Values from experiment

composition & method & band gap [eV] \\
\hline
GaSb (cubic, 300 K) & experiment & 0.7 \\
PbBi2O6 (P-31m, PbSb2O6 type) & experiment & 1.92 \\
CuInS2 (300 K) & experiment & 1.53 \\
ZnS (film, electrodeposited n-type film, photocurrent spectroscopy) & experiment & 3.6 \\
C (Fd-3m, diamond, bulk) & experiment & 5.5 \\
CdTe & experiment & 1.46 \\
PbTe (Fm-3m, rock-salt, direct, 4 K) & experiment & 0.19 \\
Cd0.9Mn0.1Se (P63mc, wurtzite) & experiment & 1.97 \\
PbS (Fm-3m, rock-salt, low temperature) & experiment & 0.29 \\
Si (approximate value, 300 K) & experiment & 1.12 \\
KF (Fm-3m) & experiment & 10.8 \\
ZnO (P63mc, wurtzite) & experiment & 3.35 \\
InAs0.82Sb0.18 (300 K) & experiment & 0.23 \\
GaP (77 K) & experiment & 2.34 \\
Ga2O3 (film, ε) & experiment & 4.9 \\
MgO (Fm-3m, NaCl type) & experiment & 8.0 \\
AlP (indirect, 300 K) & experiment & 2.48 \\
LiTaO3 & experiment & 4.8 \\
Bi2Te3 (Sb2Te3 type, indirect, nearly intrinsic crystal, optical transmission, 290 K) & experiment & 0.13 \\
CuWO4 (distorted wolframite) & experiment & 2.3 \\
Fe2O3 (R-3c, α (corundum), electrical conductivity) & experiment & 2.0 \\
Pb3Se2Br2 (cubic) & experiment & 1.48 \\
B (R-3m, β-rhombohedral, approximate) & experiment & 1.5 \\
InAs (direct, n = 1e17 to 4e17 cm-3, optical absorption and luminescence, 300 K) & experiment & 0.33 \\